Values from experiment

Bi2Sr2CaCu2O8 (polycrystal, Bi 2-1-2-2, bulk transition) by measurement -> superconducting temperature 85 K
Pb2Sr2Y0.5Ca0.5Cu3O8 by measurement -> superconducting temperature 45 K
W (single run, not the mean) by measurement -> superconducting temperature 0.015538 K
Rb3C60 (Fm-3m, fcc) by measurement -> superconducting temperature 29.6 K
MoOs (P42/mnm, D8b) by measurement -> superconducting temperature 5.2 K
NbO1.02 (NaCl type with ordered vacancies) by measurement -> superconducting temperature 1.38 K
Ta5Re24 (I-43m, A12 (chi phase)) by measurement -> superconducting temperature 6.78 K
BiZr3 (Pm-3n, Cr3Si type) by measurement -> superconducting temperature 2.85 K
Al (film) by measurement -> superconducting temperature 1.11 K
EuRbFe4As4 (P4/mmm, polycrystal, 1144-type, approximate onset of diamagnetism) by measurement -> superconducting temperature 36 K
NbN (typical bolometer strip, approximate) by measurement -> superconducting temperature 14.2 K
Mo0.42Re0.58 (P42/mnm, D8b) by measurement -> superconducting temperature 8.4 K
Tl2Ba2CuO6 by measurement -> superconducting temperature 86 K
KC8 (stage-1 graphite intercalation compound) by measurement -> superconducting temperature 0.14 K
BaPb0.7Bi0.3O3 (perovskite, approximate value) by measurement -> superconducting temperature 13 K
Hg (solid, mean isotopic mass 199.7) by measurement -> superconducting temperature 4.161 K
CeCu2Si2 by measurement -> superconducting temperature 0.54 K
RhAs by measurement -> superconducting temperature 0.58 K
MoTc3 (P42/mnm, CrFe type) by measurement -> superconducting temperature 15.8 K
LiTi2O4 (spinel) by measurement -> superconducting temperature 12 K
Nb0.494Zr0.277Mo0.229 (bcc, quenched; composition converted from wt.% analysis) by measurement -> superconducting temperature 5.3 K
CePt3Si (P4mm, polycrystal, tetragonal P4mm, CePt3B type, approximate) by measurement -> superconducting temperature 0.75 K
Na2Ba6Si46 (Pm-3n, type I clathrate) by measurement -> superconducting temperature 4 K
Bi1.4Pb0.6Sr2Ca2Cu3O10 (polycrystal) by measurement -> superconducting temperature 105 K
NbN by measurement -> superconducting temperature 16.15 K
NbC0.83 (Fm-3m, B1, disordered) by measurement -> superconducting temperature 2.1 K
Cr3Ir (Pm-3n, A15) by measurement -> superconducting temperature 0.75 K
Ta33.5Nb33.5Y7.37Mo3.63Zr11Ti11 (Im-3m, bcc, arc-melted, nominal composition) by measurement -> superconducting temperature 7.6 K
SmFeAsO0.8F0.2 (P4/nmm, ZrCuSiAs type) by measurement -> superconducting temperature 58 K
CuMo4S5 (approximate value) by measurement -> superconducting temperature 11 K
LaO0.5F0.5BiSe2 (nominal F content) by measurement -> superconducting temperature 3.8 K
LiFeAs by measurement -> superconducting temperature 20 K